## PbFe0.5Nb0.5O3 (perovskite)
Measured results
Néel temperature: 143 K

## SmFeO3 (Pnma, orthorhombic perovskite, canted, weak ferromagnetism)
Measured results
Néel temperature: 674 K